Measured properties

| compound | core-level binding energy [eV], experimental |
|---|---|
| La0.8K0.2Cu0.2Mn0.8O3 (powder, Mn 2p3/2, for Mn) | 641.8 |
| SiC (P63mc, 6H, C 1s, Pd-covered substrate, for C) | 282.9 |
| MoS2 (Mo 3d5/2, C 1s = 285 eV reference, for Mo) | 229.6 |
| CuO (film, monoclinic, 2p3/2, for Cu) | 934.4 |
| Na2CO3 (1s, for Na) | 1071.5 |
| Sn (3d3/2, for Sn) | 493.2 |
| Tl (4d5/2, for Tl) | 384.9 |
| Tl (5p3/2, for Tl) | 73.4 |
| ZnO (film, O 1s, O-Zn component, C 1s at 284.6 eV, Zn-rich film from stoichiometric target, for O) | 529.7 |
| Mn3O4 (O 1s, average of database entries, for O) | 529.5 |
| Mg (2p1/2, for Mg) | 49.6 |
| Cs (4d5/2, for Cs) | 78 |